HoBr3 by measurement -> melting point 914 °C
ClF (solid) by measurement -> melting point -154 °C